Lanthanum tetraboride (LaB4) is a metallic conductor, and has no energy gap. B12Sc is a metal (E_g = 0 eV). For BTa2, the energy gap is zero. Titanium diboride (TiB2) is a metal, with no energy gap.